[experimental] CaFe2O4: melting point = 1216 °C
[experimental] HCN (triple point): melting point = -13.3 °C
[experimental] Pt0.908Ru0.092 (liquidus, 5 wt% Ru): melting point = 1795 °C
[experimental] Rb2CuCl3 (incongruent): melting point = 250 °C
[experimental] Li (bcc): melting point = 180 °C
[experimental] Cd4GeS6 (incongruent): melting point = 1020 °C
[experimental] NdP: melting point = 2220 °C
[experimental] TiMn3 (incongruent, peritectic to liquid + TiMn2): melting point = 1250 °C
[experimental] NH4PO2F2 (orthorhombic): melting point = 213 °C
[experimental] Au2As2Te3 (congruent): melting point = 417 °C
[experimental] Si3H8: melting point = -114.8 °C
[experimental] LaTe: melting point = 1720 °C
[experimental] Ho2O3: melting point = 2360 °C
[experimental] PbSO4 (orthorhombic): melting point = 1084 °C
[experimental] Bi4Ge3O12 (cubic): melting point = 1044 °C
[experimental] K: melting point = 64 °C